Reported measurements

composition, source, refractive index
"LaNbO4 (at 589 nm, greatest principal value)", lab-measured, 2.2
"CsIn(SO4)2(H2O)12 (at 589 nm, alum, relative to air, 290 to 295 K)", lab-measured, 1.4652
"SiO2 (at 434.047 nm, quartz, absolute index (relative to vacuum), in the basal plane, 1038 K)", lab-measured, 1.5454
"SiO2 (tridymite, average index, high-temperature form)", lab-measured, 1.47
"LiNbO3 (at 633 nm, along c, 298 K)", lab-measured, 2.208
"Na2Fe(SO4)2(OH)(H2O)3 (Pnma, at 589 nm, sideronatrite, least principal value)", lab-measured, 1.508
"ZnSe (at 1000 nm, 298 K)", lab-measured, 2.4888
"CaBa(CO3)2 (at 589 nm, barytocalcite, natural, minor Sr, greatest principal value)", lab-measured, 1.682
"SiO2 (quartz, average index)", lab-measured, 1.55
"MgSO4(H2O) (at 589 nm, kieserite, single listed value)", lab-measured, 1.53
"CaCu(AsO4)(OH) (P212121, at 589 nm, conichalcite, middle principal value)", lab-measured, 1.831
"H2O (ice, visible light)", lab-measured, 1.31
"ZnO (at 400 nm, hydrothermally grown, along c)", lab-measured, 2.23
"ZnO (film, at 417 nm, c-axis textured sol-gel film, 298 K)", lab-measured, 2.35
"CaMg(CO3)2 (at 589 nm, dolomite, along c)", lab-measured, 1.5
"Al(UO2)3(PO4)2(OH)3(H2O)5.5 (at 589 nm, mundite, middle principal value)", lab-measured, 1.682